| Crystal | Band gap (eV) |
|---|---|
| copper niobate | 1.9 |
| PbBi₂O₆ | 1.92 |